Reported measurements

| formula | saturation magnetisation [T], experimental |
|---|---|
| Lu2Co17 (P63/mmc, Th2Ni17 type, 4.2 K) | 1.33 |
| BaFe12O19 (hexagonal ferrite) | 0.44 |
| Fe (99.95% pure) | 2.15 |
| Gd (hcp) | 2.589 |
| SrFe12O19 (hexagonal ferrite, 298 K) | 0.48 |
| Tm3Fe5O12 (Ia-3d, garnet, 298 K) | 0.1397 |
| Fe3B | 1.608 |
| Y3Fe5O12 (Ia-3d, garnet, 0 K) | 0.24 |
| Ni0.732Cu0.131Fe0.118Mo0.019 (72% Ni, 14% Cu, 3% Mo) | 0.6 |
| Gd0.54V0.46 (amorphous, 4.2 K) | 1.47 |
| Gd0.42Cu0.58 (amorphous) | 1.48 |
| Y2.3Eu0.66Tb0.04Fe3.85Ga1.15O12 (Ia-3d, film, garnet) | 0.018 |